Nb₃Te₄ is a metallic conductor, and has no bandgap.

The bandgap of NbRh is 0 eV, as it is metallic.